FeI2 (relative to stainless steel, second-order Doppler shift included, for Fe) was studied experimentally, and its isomer shift equals 1.07 mm/s.
Fe0.25NbS2 (relative to Fe metal, for Fe, 78 K) was studied experimentally, and its isomer shift equals 0.73 mm/s.
As measured, SnS2 (relative to alpha-Sn, for Sn) is found to have an isomer shift of -0.8 mm/s.
As measured, Ni (against 310 stainless steel; dilute Fe solute in host, for Fe, 298 K) is found to have an isomer shift of 0.15 mm/s.